Researchers measured Ca3Al2O6(CaCO3)(H2O)11 (powder, calcium aluminate monocarbonate hydrate, hexagonal) and found that its unit cell is c = 7.56 Å.

When CuPb(SO4)(OH)2 (linarite) is measured, the unit cell is c = 4.7 Å.